Fe7S8 (pyrrhotite, monoclinic) by measurement -> magnetic order ferrimagnetic
Sr2CrOsO6 (double perovskite) by measurement -> magnetic order ferrimagnetic
CrCl2 (rutile-type) by measurement -> magnetic order antiferromagnetic
MnCl2 (1.3 K) by measurement -> magnetic order antiferromagnetic
BiCoO3 (tetragonal perovskite, C-type) by measurement -> magnetic order antiferromagnetic
CePtSn (Pnma, TiNiSi type) by measurement -> magnetic order antiferromagnetic
MnSe (fcc Mn lattice) by measurement -> magnetic order antiferromagnetic
SmOFeAs by measurement -> magnetic order antiferromagnetic